Measured properties

| composition | density [g/cm³], experimental |
|---|---|
| (NH4)6TeMo6O24(H2O)7 | 2.78 |
| NdN (Fm-3m) | 7.73 |
| Na2Cr2O7(H2O)2 | 2.3 |
| Zr (commercial purity, 298 K) | 6.5 |
| BaB6 | 4.32 |
| Co0.84Ni0.16As1.04 (langisite, calculated from X-ray cell and composition) | 8.174 |
| U4O9 | 11.2 |
| As (grey, 298 K) | 5.75 |
| Cr4B | 6.24 |
| Cu2O (cuprite, specific gravity of mineral) | 6.14 |
| Mg3Al2Si3O12 (Ia-3d, garnet, 298 K) | 3.559 |
| NiFe0.905Ga0.337Al0.758O4 (Fd-3m, spinel) | 5.23 |
| CuO (tenorite) | 6.45 |
| SiO2 (amorphous, Type III, wet synthetic) | 2.201 |
| Ni0.897Zn0.103 (293 K) | 8.92 |
| Ge8As2Te11 (trigonal) | 6.37 |
| CuDyPbSe3 (orthorhombic, calculated from X-ray cell) | 7.734 |
| Na6Si2Te6 (P21/c, K6Sn2Te6 type) | 3.7 |
| Cd3P2 (tetragonal Zn3P2 type) | 5.6 |
| Fe(OH)3 | 3.12 |
| HgTe (cubic) | 8.2 |
| Ta4.5Si (hexagonal) | 12.86 |
| Al2.25Si0.75O4.875 (mullite (3:2), 293 K) | 3.16 |
| PbS | 7.6 |